Laboratory data

ZnCO3 (R-3c, at 589 nm, smithsonite) | experimental | birefringence 0.227
SiO2 (at 589 nm, β-cristobalite (low)) | experimental | birefringence 0.003
Al2O3 (R-3c, at 1.499e+06 nm, sapphire, at 200 GHz) | experimental | birefringence 0.33892
Pb5(AsO3)3Cl (at 589 nm, finnemanite) | experimental | birefringence 0.01
Fe2SiO4 (Pnma, at 589 nm, olivine) | experimental | birefringence 0.051
NaAlSi3O8 (at 589 nm, albite, peristerite variety) | experimental | birefringence 0.011
CaAl2Si2O8(H2O)4 (at 589 nm, gismondine) | experimental | birefringence 0.015
CdGeAs2 (I-42d, chalcopyrite, approximate, ne - no positive) | experimental | birefringence 0.09
CdS (P63mc, at 589 nm, greenockite) | experimental | birefringence 0.023
FeO(OH) (at 589 nm, goethite, gamma minus alpha) | experimental | birefringence 0.14
ZnS (polytype with 100% hexagonality) | experimental | birefringence 0.024
BaCa2Al6Si9O30(H2O)2 (at 589 nm, armenite, biaxial negative) | experimental | birefringence 0.011